Task: give the experimental result for TiC0.62 (298 K).
Answer: resistivity 147 μΩ cm